Values from experiment

compound	standard entropy (measured) [J/(mol K)]
Mg3N2 (298 K)	89